Laboratory data

In the laboratory, Ag2SnSe3 (thermal gap from electrical measurements, electrical measurements) shows a band gap of 0.7 eV.
According to lab measurements, Bi2Te3 (optical absorption, 300 K) has a band gap of 0.1 eV.
In the laboratory, ZnO (wurtzite) shows a band gap of 3.4 eV.
In the laboratory, Mo4Ru2Se8 (Chevrel phase) shows a band gap of 1.3 eV.